Measured properties

## Zr2Si (tetragonal)
Measured results
microindentation hardness: 12 GPa

## WC (hexagonal)
Measured results
microindentation hardness: 25 GPa

## Mo2B (tetragonal)
Measured results
microindentation hardness: 17 GPa

## NbN (film, indentation hardness HIT, coating with 4.5 GPa compressive residual stress)
Measured results
microindentation hardness: 30 GPa

## AgGaSe2 (I-42d, chalcopyrite)
Measured results
microindentation hardness: 4.4 GPa

## Ca5(PO4)3F (apatite)
Measured results
microindentation hardness: 5.4 GPa

## SiC0.67N0.80 (amorphous)
Measured results
microindentation hardness: 13 GPa

## CuInSe2
Measured results
microindentation hardness: 2.5 GPa

## CaF2 (fluorite)
Measured results
microindentation hardness: 2 GPa

## (ZrO2)0.92(Y2O3)0.08 (ceramic, two-step sintered)
Measured results
microindentation hardness: 14 GPa

## CdSiAs2 (chalcopyrite)
Measured results
microindentation hardness: 6.8 GPa

## HfSi2 (load 0.5 N, 293 K)
Measured results
microindentation hardness: 9.1 GPa